As measured, CdS (P63mc, wurtzite, direct, 300 K) is found to have a band gap of 2.43 eV.
As measured, CdSnP2 (chalcopyrite, direct, lowest interband transition A) is found to have a band gap of 1.17 eV.
ZnS (cubic, direct) was studied experimentally, and its band gap equals 3.8 eV.
As measured, TiO2 (I41/amd, anatase, along c) is found to have a band gap of 3.46 eV.
As measured, InSe (direct, bulk) is found to have a band gap of 1.2 eV.
As measured, Ag2Pb3Si2S8 (cubic, 298 K) is found to have a band gap of 1.95 eV.
Mg2Sn (Fm-3m, CaF2 type, indirect, optical) was studied experimentally, and its band gap equals 0.35 eV.
As measured, SiO2 (amorphous, film, film 0.8-7.8 nm thick on Si(001), O 1s energy-loss spectrum) is found to have a band gap of 8.9 eV.